Values from experiment

BaTiO3 (tetragonal, 298 K) by measurement -> piezoelectric coefficient d33 86 pC/N
Na0.5K0.5NbO3 (ceramic, hot pressed or spark plasma sintered, highest value) by measurement -> piezoelectric coefficient d33 160 pC/N
BaTiO3 (tetragonal, multidomain, [111] poled, domain size over 50 um, electric field after low uniaxial stress, along [111]) by measurement -> piezoelectric coefficient d33 230 pC/N
Pb0.99Mo0.01Zr0.52Ti0.47O3 (ceramic, sintered in air, poled at 4 MV/m) by measurement -> piezoelectric coefficient d33 138 pC/N
Hf0.5Zr0.5O2 (film, effective, converse effect, ALD film) by measurement -> piezoelectric coefficient d33 -0.3 pC/N
Bi0.7Ba0.3Fe0.65Ti0.325Zn0.025O3 (ceramic, doped with 1 mol% MnO2) by measurement -> piezoelectric coefficient d33 139 pC/N
Pb0.99Mo0.01Zr0.52Ti0.47O3 (ceramic, sintered in oxygen, poled at 4 MV/m) by measurement -> piezoelectric coefficient d33 138 pC/N
Pb(NbO3)2 (ceramic, poled) by measurement -> piezoelectric coefficient d33 90 pC/N
BaTiO3 (tetragonal, poled multidomain, 90° domain size 22 um, along [111], 298 K) by measurement -> piezoelectric coefficient d33 256 pC/N
Na0.4606Bi0.4606Ba0.0588Sr0.02TiO3 (ceramic, perovskite, poled ceramic, 298 K) by measurement -> piezoelectric coefficient d33 184 pC/N
Pb(Zr0.54Ti0.46)O3 (ceramic, perovskite, poled, 298 K) by measurement -> piezoelectric coefficient d33 152 pC/N
LiNbO3 (298 K) by measurement -> piezoelectric coefficient d33 9.81 pC/N
PbTiO3 (tetragonal, bulk) by measurement -> piezoelectric coefficient d33 97 pC/N
Pb(Ti0.48Zr0.52)O3 (ceramic, poled) by measurement -> piezoelectric coefficient d33 223 pC/N
Bi4Ti2.965(Cu0.3333Sb0.6667)0.035O12 (ceramic, 298 K) by measurement -> piezoelectric coefficient d33 24.5 pC/N
K0.48Na0.48Li0.04Nb0.775Ta0.225O3 (film, tetragonal perovskite, effective d33,f of substrate-clamped film, maximum under dc bias, single grain, approximate, 298 K) by measurement -> piezoelectric coefficient d33 49 pC/N